Measured properties

Measurements on Au (conductivity, approximate, 293 K) yield a resistivity of 2.44 μΩ cm. By experiment, one obtains for Ni (conductivity, zero frequency, 298 K) a resistivity of 6.9 μΩ cm. By experiment, one obtains for U (polycrystal, α, 99.86% pure, rolled strip annealed at 800 °C then 8 h at 600 °C, 273 K) a resistivity of 28.2 μΩ cm. Measurements on (Mo0.6Ru0.4)82B18 (amorphous, metallic glass, before irradiation) yield a resistivity of 131 μΩ cm. Measurements on Hf (iodide hafnium with 0.7% Zr, 473 K) yield a resistivity of 61.7 μΩ cm. By experiment, one obtains for Sc (298 K) a resistivity of 56.2 μΩ cm. Measurements on Ni0.771Fe0.224Ti0.005 (composition converted from weight percent, balance Fe) yield a resistivity of 21 μΩ cm. By experiment, one obtains for Be (electrical conductivity, 273 K) a resistivity of 2.78 μΩ cm. Measurements on U (α, 293.15 K) yield a resistivity of 30.8 μΩ cm. Measurements on Co (293 K) yield a resistivity of 5.62 μΩ cm. By experiment, one obtains for Ta (Im-3m, film, α (bcc), approximate, typical of thin films) a resistivity of 20 μΩ cm. Measurements on Au (273.15 K) yield a resistivity of 2.052 μΩ cm. Measurements on Ti (P63/mmc, polycrystal, hcp (α), 800 K) yield a resistivity of 131 μΩ cm. By experiment, one obtains for HfN (Fm-3m, rocksalt, 298 K) a resistivity of 27 μΩ cm. Measurements on Al (Fm-3m, fcc, 293 K) yield a resistivity of 2.74 μΩ cm. By experiment, one obtains for Au (99.999% purity, 293 K) a resistivity of 2.25 μΩ cm. By experiment, one obtains for Bi2Ir2O7 (Fd-3m, pyrochlore, nominal, oxygen content 7-x, 300 K) a resistivity of 2000 μΩ cm. Measurements on Mg (293 K) yield a resistivity of 4.39 μΩ cm. Measurements on CoSi2 (film, codeposited, annealed 900 C) yield a resistivity of 25 μΩ cm. By experiment, one obtains for Tl a resistivity of 19.1 μΩ cm. By experiment, one obtains for TiN0.79 (300 K) a resistivity of 85 μΩ cm. By experiment, one obtains for FeCo (nominal 50% Fe, 50% Co alloy (Permendur)) a resistivity of 7 μΩ cm. Measurements on Ni (ideally pure element, intrinsic part, 295 K) yield a resistivity of 7.04 μΩ cm. By experiment, one obtains for Fe (electrolytic iron, 293 K) a resistivity of 10 μΩ cm. By experiment, one obtains for Ti4O7 (electrical conductivity, 298 K) a resistivity of 966.2 μΩ cm. By experiment, one obtains for Yb (ideal, residual resistivity subtracted, 295 K) a resistivity of 26.4 μΩ cm. By experiment, one obtains for MgZn (polycrystal, electrical conductivity, deformed sample, 623 K) a resistivity of 45.872 μΩ cm. Measurements on Pt0.552Rh0.448 (nominal 30 wt% Rh) yield a resistivity of 19 μΩ cm. Measurements on Fe (573.2 K) yield a resistivity of 30.2 μΩ cm. Measurements on Ta (Im-3m, bcc, 3000 K) yield a resistivity of 105.6 μΩ cm. By experiment, one obtains for Pt (99.9% pure, annealed, residual resistivity ratio 34, 300 K) a resistivity of 11.3 μΩ cm. Measurements on Cu (international standard annealed copper, 293 K) yield a resistivity of 1.724 μΩ cm.